Experimental results

composition	electron mobility (experimental) [cm²/(V s)]
GaAs (2e+18 carriers per cm³, n-type, low-defect Czochralski crystal, 300 K)	3300
ZnTe (highest reported, 300 K)	330
GaAs (lightly doped, 298 K)	8000
In2O3 (approximate, heavily doped n-type, 298 K)	160
CdTe (pure material, 300 K)	1050
GaAs (film, 4.7e+18 carriers per cm³, n-type, S-doped, as grown, Hall, 300 K)	1300
InAs (film, 1.7e+16 carriers per cm³, epitaxial film about 20 um thick on GaAs (110), highest value reached)	17000
Ga2O3 (film, (001) face, 6.7e+17 carriers per cm³, β, Ge-doped n-type, grown by plasma-assisted MBE)	26.3
GaN (n-type, 200 um freestanding HVPE layer, 298 K)	1100
In0.53Ga0.47As (film, MBE layer on InP, 77 K)	55000
ZnO (P63mc, film, 1e+20 carriers per cm³, wurtzite, Al- or Ga-doped n-type, approximate, 298 K)	60
CdIn2O4 (film, 9.8e+20 carriers per cm³, degenerate n-type)	51.5
ZnO (film, 4e+18 carriers per cm³, n-type, P-implanted, annealed in oxygen, polycrystalline, Hall, 298 K)	54.3
TaC (Hall, 298 K)	0.71
GaAs (film, 1e+15 carriers per cm³, n-type, undoped MO-VPE layer, 77 K)	49000
Ba7.77Al15.16Si31.07 (clathrate, Hall, 298 K)	7.4